Laboratory data

compound, source, breakdown field [MV/cm]
"SiO2 (amorphous, film, 130 Å furnace-grown oxide, Al gate, at 2 uA/cm2 criterion)", measured, 12
"SiC (P63mc, 6H, donor doping 3e16 cm-3, in the basal plane, 298 K)", measured, 1.7
CuCl (grown with 2 mol% SrCl2 flux), measured, 0.015
"SiO2 (amorphous, film, highest value reached, gate dielectric film)", measured, 11
SiC (α), measured, 2.3
"SiO2 (amorphous, film, LPCVD from SiH4 + O2 at 450 C, undensified)", measured, 8
"SiC (P63mc, 4H)", measured, 2.7
"Si (doping 1e17 to 1e18 cm-3, 300 K)", measured, 0.25
"GaP (F-43m, zincblende)", measured, 1
"CaF2 (optical-frequency field, bulk, uncertain up to 50%)", measured, 14
GaAs (avalanche critical field), measured, 0.4
"Si3N4 (amorphous, film, PECVD silicon nitride from SiH4 and NH3, nominal composition SixNy)", measured, 9.5